Reported measurements

Ti (Im-3m, polycrystal, β, higher-energy term of two listed, for Ti, 1173 to 1813 K) by measurement -> diffusion prefactor D0 1.09 cm²/s
Fe (α, for Fe) by measurement -> diffusion prefactor D0 5.8 cm²/s